Laboratory data

Al by measurement -> elastic constant C12 61.9 GPa
FeS2 (cubic) by measurement -> elastic constant C12 31 GPa
Y3Al5O12 (cubic) by measurement -> elastic constant C12 113 GPa
Nb0.755Sn0.245 (300 K) by measurement -> elastic constant C12 112.4 GPa
RbBr (Fm-3m, rock-salt) by measurement -> elastic constant C12 4.9 GPa
NaCl (Fm-3m, rock-salt, 298 K) by measurement -> elastic constant C12 13 GPa
Al2O3 (R-3c, sapphire, synthetic, 293 K) by measurement -> elastic constant C12 163.6 GPa
H2O (ice, adiabatic, artificial ice, 257 K) by measurement -> elastic constant C12 7.153 GPa
Mg2SiO4 (forsterite (olivine), 298 K) by measurement -> elastic constant C12 69 GPa
NH4H2AsO4 (I-42d, 293 K) by measurement -> elastic constant C12 8.64 GPa
NaCl (Fm-3m, NaCl structure, adiabatic, 298 K) by measurement -> elastic constant C12 12.9 GPa
UO2 (Fm-3m, fluorite, 298 K) by measurement -> elastic constant C12 116 GPa